Measurements on RbI (Fm-3m, rock salt, 298 K) yield a unit cell of a = 7.33 Å.

By experiment, one obtains for BaZrO3 (Pm-3m, powder, cubic perovskite, doped with 0.5% Eu) a unit cell of a = 4.195 Å.

By experiment, one obtains for KCN (pyrite-like) a unit cell of a = 6.51 Å.

By experiment, one obtains for MoB (TlI type, high-temperature form, Amma setting) a unit cell of a = 3.08 Å, b = 3.16 Å.